{"formula": "Cu7Hg6 (R3m, belendorffite, from X-ray cell)", "source": "experimental", "density [g/cm³]": 13.15}
{"formula": "ErBr3", "source": "experimental", "density [g/cm³]": 4.93}
{"formula": "Fe3Si", "source": "experimental", "density [g/cm³]": 7.181}
{"formula": "Lu2SiO5 (Ce-activated scintillator)", "source": "experimental", "density [g/cm³]": 7.4}
{"formula": "NaFe(SO4)2(H2O)6 (amarillite)", "source": "experimental", "density [g/cm³]": 2.19}
{"formula": "K2SeO4", "source": "experimental", "density [g/cm³]": 3.1}
{"formula": "ZnS (P63mc, wurtzite)", "source": "experimental", "density [g/cm³]": 4.087}
{"formula": "CaAl2Si2O7(OH)2(H2O) (lawsonite, specific gravity of natural mineral)", "source": "experimental", "density [g/cm³]": 3.09}